Measured properties

## Mo0.90Re0.10C (Fm-3m, B1)
Experimental results
superconducting temperature: 14 K

## YBa2Cu3O7 (film, epitaxial on NdGaO3, Y:Ba:Cu 1:1.8:1.4 in precursor solution)
Experimental results
superconducting temperature: 90 K

## Mg70Zn30 (amorphous, film, quench-condensed, as prepared, approximate)
Experimental results
superconducting temperature: 0.4 K

## Nb (film, cold-sprayed coating)
Experimental results
superconducting temperature: 8.6 K

## Ga (film, thin film)
Experimental results
superconducting temperature: 8.6 K

## Nb0.9Au0.1 (Im-3m, A2, arc-melted, quick-quenched)
Experimental results
superconducting temperature: 4 K

## NbN0.96 (Fm-3m, B1 (NaCl type))
Experimental results
superconducting temperature: 15 K

## Lu1.2Mo6Se8 (Chevrel)
Experimental results
superconducting temperature: 6.2 K

## NbC0.98 (Fm-3m, B1 (NaCl type))
Experimental results
superconducting temperature: 12 K

## YBa2Cu3O6.95 (approximate, maximum versus oxygen content)
Experimental results
superconducting temperature: 93 K

## Nb0.75Zr0.25 (cubic)
Experimental results
superconducting temperature: 11 K

## GaPt
Experimental results
superconducting temperature: 1.7 K